Laboratory data

## FeO(OH) (at 589 nm, lepidocrocite (γ), single listed value)
Measured results
refractive index: 2.2

## CuInS2 (at 2000 nm, along c)
Measured results
refractive index: 2.5918